Values from experiment

GeO2 (P42/mnm, rutile, four shorter bonds of six, for Ge-O) | experimental | bond length 1.87 Å
Pu (Im-3m, ε (bcc), for Pu-Pu) | experimental | bond length 3.149 Å
PuOF (fluorite, metal-anion distance, O and F not distinguished, for Pu-(O,F)) | experimental | bond length 2.473 Å
Ca2Pb3(PO4)3Cl (P63/m, phosphohedyphane, apatite structure, for Pb-Cl) | experimental | bond length 3.068 Å